Laboratory data

## U
Lab-measured results
resistivity: 29.4 μΩ cm

## Pb (Fm-3m, fcc, 293 K)
Lab-measured results
resistivity: 20 μΩ cm